Reported measurements

formula, source, vacancy formation energy [eV]
"CeO2 (enthalpy of reduction per oxygen vacancy, intrinsic reduction model, for O)", experimental, 4.7
Ar (solid), experimental, 0.052
"V (Im-3m, bcc)", experimental, 2.2
"Fe (Fm-3m, γ (fcc))", experimental, 1.5